Reported measurements

[experimental] Cr3C2 (298 K): resistivity = 75 μΩ cm
[experimental] Cd (ideal, residual resistivity subtracted, 295 K): resistivity = 7.3 μΩ cm
[experimental] Ni (electrical conductivity, high-purity, approximate, 300 K): resistivity = 6.8 μΩ cm
[experimental] Zn (trace Fe, 465 K): resistivity = 10 μΩ cm
[experimental] Au (fcc, electrical conductivity): resistivity = 2.4 μΩ cm
[experimental] Os (373.2 K): resistivity = 11 μΩ cm
[experimental] TbB12 (298 K): resistivity = 12 μΩ cm
[experimental] C48Rb (stage 4 graphite intercalation compound, in the basal plane): resistivity = 5.3 μΩ cm